Values from experiment

Ru (hcp, 293 K) by measurement -> heat capacity 23.3 J/(mol K)
FeS (298.15 K) by measurement -> heat capacity 50.5 J/(mol K)